Laboratory data

| compound | vacancy migration energy [kcal/mol], experimental |
|---|---|
| LiF (for F) | 15 |
| BeO (for Be) | 56 |
| KCl (for Cl) | 23 |
| AgCl (mobility activation enthalpy, CdCl2-doped, for Ag) | 6.9 |
| CsI (cation vacancy, for Cs) | 13 |
| TlCl (for Tl) | 11.5 |
| CsCl (for Cs) | 14 |